Values from experiment

- Ba2Zn(PO3)6: unit cell (experimental) a = 21.52 Å, b = 7.278 Å, c = 9.534 Å
- TlFeF4: unit cell (experimental) a = 5.364 Å, b = 5.308 Å, c = 12.88 Å
- LaNi9In2 (YNi9In2 type): unit cell (experimental) a = 8.339 Å, c = 4.877 Å
- Sn20Zn4P20.8I8 (clathrate-I): unit cell (experimental) a = 10.883 Å
- Co3C (orthorhombic): unit cell (experimental) a = 5.08 Å, b = 6.73 Å, c = 4.52 Å
- Mn0.1NbS2 (hexagonal): unit cell (experimental) c = 12.23 Å
- Na6Pb4(SO4)6Cl2 (apatite, monoclinic, unique axis c): unit cell (experimental) a = 19.62 Å, b = 9.81 Å, c = 7.14 Å
- AgGaSe2 (I-42d, chalcopyrite): unit cell (experimental) a = 5.992 Å, c = 10.886 Å
- Nb2Pd3Se8 (orthorhombic): unit cell (experimental) a = 15.074 Å, b = 10.573 Å, c = 3.547 Å
- Na0.1K8.6Ba0.04Al9.3Si26.8O72(H2O)19.6 (K-heulandite): unit cell (experimental) a = 17.767 Å, b = 17.958 Å, c = 7.431 Å
- Cd (P63/mmc, hcp, 298 K): unit cell (experimental) a = 2.97 Å, c = 5.61 Å
- TbInAu2 (Im-3m, powder, W type, disordered cubic subcell, annealed at 500 C): unit cell (experimental) a = 3.455 Å